Reported measurements

[measured] SiO2 (P42/mnm, stishovite, along c, 300 K): linear thermal expansion coefficient = 0.9 10⁻⁶/K
[measured] YBa2Cu3O7 (in the basal plane, 293 K): linear thermal expansion coefficient = 10 10⁻⁶/K
[measured] TaSi2 (300 to 1273 K): linear thermal expansion coefficient = 8.85 10⁻⁶/K
[measured] UO2 (ceramic, 298 to 1873 K): linear thermal expansion coefficient = 11.39 10⁻⁶/K
[measured] U (β, in the basal plane): linear thermal expansion coefficient = 23 10⁻⁶/K
[measured] Al6Si2O13 (mullite, in the basal plane): linear thermal expansion coefficient = 4.5 10⁻⁶/K
[measured] MoC (293 to 1673 K): linear thermal expansion coefficient = 7 10⁻⁶/K
[measured] Cr0.88Mo0.12 (well-annealed alloy, provisional values, 1000 K): linear thermal expansion coefficient = 11.2 10⁻⁶/K
[measured] Fe3C (orthorhombic): linear thermal expansion coefficient = 4.6 10⁻⁶/K
[measured] Al2O3 (ceramic, technical ceramic): linear thermal expansion coefficient = 7 10⁻⁶/K
[measured] SiC (ceramic): linear thermal expansion coefficient = 3.81 10⁻⁶/K
[measured] Al2O3 (R-3c, α (corundum), in the basal plane, 273 to 400 K): linear thermal expansion coefficient = 5.51 10⁻⁶/K
[measured] ZnAl2O4 (spinel): linear thermal expansion coefficient = 8.72 10⁻⁶/K
[measured] BeO (ceramic): linear thermal expansion coefficient = 10.6 10⁻⁶/K
[measured] Mg (P63/mmc, polycrystal, hcp, 293 to 373 K): linear thermal expansion coefficient = 26.86 10⁻⁶/K
[measured] SiO2 (γ-tridymite, low-temperature orthorhombic form, 273 to 373 K): linear thermal expansion coefficient = 21 10⁻⁶/K